As measured, Ge (Fd-3m, diamond, approximately density-of-states) is found to have a hole mass of 0.39 m_e. GaN (P63mc, wurtzite, B valence band, in the basal plane) was studied experimentally, and its hole mass equals 0.51 m_e. As measured, Si (Fd-3m, diamond, conductivity effective mass, 300 K) is found to have a hole mass of 0.38 m_e. As measured, TlCl (polaron mass, X point, parallel to 100, along [100]) is found to have a hole mass of 0.58 m_e. Si (light holes, 300 K) was studied experimentally, and its hole mass equals 0.17 m_e. As measured, GaN (average weighted mass) is found to have a hole mass of 0.6 m_e. InP (heavy holes, 4.2 K) was studied experimentally, and its hole mass equals 0.45 m_e. P (black phosphorus, cyclotron mass, field perpendicular to bc plane, 1.3-3.2 meV) was studied experimentally, and its hole mass equals 0.15 m_e. GaN (P63mc, film, 8e+17 carriers per cm³, α, p-type, isotropic average, carrier density from Hall effect) was studied experimentally, and its hole mass equals 1.4 m_e. As measured, InP (density-of-states) is found to have a hole mass of 0.64 m_e. GaSb (parallel component, heavy holes) was studied experimentally, and its hole mass equals 0.26 m_e.